Laboratory data

Q: What defect level below the conduction band has been measured for CuInS2 (I-42d, roquesite, donor, for Zn)?
A: 0.025 eV.

Q: What defect level below the conduction band has been measured for GaN (film, n-type, residual Mg, for Mg)?
A: 3.22 eV.

Task: give the experimental result for InP (donor, Ti4+/Ti3+, for Ti).
Answer: defect level below the conduction band 0.63 eV

Q: What defect level below the conduction band has been measured for CdS (donor, Cd site, for Al)?
A: 0.03 eV.